Laboratory data

[experimental] NaF (Fm-3m): Young's modulus = 76 GPa